- Ca5Pb9MnSi9O33 (ganomalite, measured specific gravity): density (experimental) 5.74 g/cm³